Reported measurements

AlN (ceramic, 298 K) | experimental | thermal conductivity 100 W/(m K)
Pt0.90Ir0.10 (298 K) | experimental | thermal conductivity 31 W/(m K)
Ga2O3 (β, along [100], 298 K) | experimental | thermal conductivity 13 W/(m K)
Al2O3 (α, dense, 1773 K) | experimental | thermal conductivity 5.4 W/(m K)